Values from experiment

[experimental] ZrB2 (P6/mmm): linear thermal expansion coefficient = 6.6 10⁻⁶/K
[experimental] ZnSe (473 K): linear thermal expansion coefficient = 8.3 10⁻⁶/K
[experimental] NiS (200 K): linear thermal expansion coefficient = -13.5 10⁻⁶/K
[experimental] LaMnO3: linear thermal expansion coefficient = 11.33 10⁻⁶/K
[experimental] VO2 (along c, 373 to 673 K): linear thermal expansion coefficient = 21.4 10⁻⁶/K
[experimental] Nd0.7Sr0.3CoO3 (Pnma, ceramic, orthorhombic GdFeO3-type perovskite, average on heating in air, oxygen content 3-delta): linear thermal expansion coefficient = 17.8 10⁻⁶/K
[experimental] LiF (293 K): linear thermal expansion coefficient = 33.2 10⁻⁶/K
[experimental] BeO (ceramic, sintered, specific gravity 2.90, 298 to 1273 K): linear thermal expansion coefficient = 8.8 10⁻⁶/K
[experimental] BaAl2Si2O8 (celsian, approximate): linear thermal expansion coefficient = 2.5 10⁻⁶/K
[experimental] ThO2 (fcc): linear thermal expansion coefficient = 10 10⁻⁶/K
[experimental] SiO2 (tridymite, mean linear, 293 to 473 K): linear thermal expansion coefficient = 25 10⁻⁶/K
[experimental] Si3N4 (crystalline, 293 K): linear thermal expansion coefficient = 0.8 10⁻⁶/K